Values from experiment

composition & method & Curie temperature [K] \\
\hline
Rb0.82Mn(Fe(CN)6)0.94(H2O) & experiment & 11 \\
Gd (P63/mmc, hcp) & experiment & 292 \\
PbMn0.5Nb0.5O3 (perovskite, ferro-, ferri- or weakly ferromagnetic) & experiment & 11 \\
Ni2Mn0.75Cu0.25Ga & experiment & 308 \\
Ho3Al2 (metamagnetic below 11 K) & experiment & 33 \\
La0.7Ca0.3CoO3 (polycrystal, perovskite, approximate; cluster ferromagnet) & experiment & 150 \\
Cu2MnIn & experiment & 520 \\
FePd3 (Fm-3m, disordered fcc, atomically disordered) & experiment & 497 \\
Pr0.7Ca0.3MnO3 (film, approximate, onset of steep magnetization rise at 500 Oe, film on MgO) & experiment & 130 \\
Ba2FeReO6 (Fm-3m, ceramic, cubic double perovskite) & experiment & 318 \\
CrTe0.5Sb0.5 (approximate) & experiment & 220 \\
Fe0.77Co0.23Si & experiment & 40 \\
Fe3B7O13Cl (boracite, weak ferromagnet) & experiment & 11.5 \\
BaVSe3 & experiment & 41 \\
SmFeNi4 & experiment & 350 \\
Gd0.8Dy0.2Co5 & experiment & 1005 \\